Experimental results

By experiment, one obtains for Pb (for Ni, 481 to 593 K) a diffusion prefactor D0 of 0.01 cm²/s.

By experiment, one obtains for Pb0.5Tl0.5 (for Pb, 480 to 596 K) a diffusion prefactor D0 of 0.231 cm²/s.